| composition | transition pressure [GPa], experimental |
|---|---|
| K8Si46 (Pm-3n, type-I clathrate, to amorphous, after volume collapse at lower pressure) | 32 |
| KI (Fm-3m, NaCl-type, to CsCl-type structure) | 1.9 |
| Bi (I, to phase II, 298 K) | 2.55 |
| CuMoO4 (α, to γ-CuMoO4, 298 K) | 0.2 |
| ZnO (P63mc, wurtzite, to rocksalt, bulk) | 9.9 |
| NaBrO3 (443 K) | 1.726 |
| B2O3 (B2O3-I, to B2O3-II, uncertain determination) | 2 |
| SiO2 (stishovite, to CaCl2-type structure) | 50 |
| La (c (cubic close-packed), to hR24) | 7 |
| MgSO4(H2O)7 (P212121, epsomite, to unspecified high-pressure phase, approximate, 298 K) | 5.1 |
| BaF2 (Fm-3m, fluorite (β), to orthorhombic α phase (D2h16), increasing pressure, 300 K) | 2.3 |
| GaP (semiconductor to metallic phase, 298 K) | 22 |
| Mg (P63/mmc, hcp, to bcc, 300 K) | 50 |
| Fe0.92O (Fm-3m, powder, NaCl-type cubic (B1), to rhombohedral, hydrostatic (neon medium), 300 K) | 16 |
| Fe (α (bcc), to ε (hcp), under shock loading) | 13 |
| NaCl (FCC, first shock transition threshold) | 23 |